Values from experiment

Ge2Y (Cc) by measurement -> superconducting temperature 3.8 K
Os0.055Re0.945 by measurement -> superconducting temperature 1.93 K
CeCu2Si2 (sample 1) by measurement -> superconducting temperature 0.53 K
Ti0.2911Nb0.6184Mo0.0905 (annealed 1050 C and water quenched) by measurement -> superconducting temperature 7.16 K